Values from experiment

Experiments find that Si (amorphous, film, hydrogenated a-Si:H) has an optical gap of 1.7 eV.
Experiment gives CdAs2 (E parallel to c, apparent absorption edge, polarized optical absorption, along c) an optical gap of 1.0 eV.
Experiments find that GeTe2 (film, annealed at 100 °C, partly crystallised, Tauc plot) has an optical gap of 0.8 eV.
Experiments find that CsSnI2Br (Tauc plot) has an optical gap of 1.4 eV.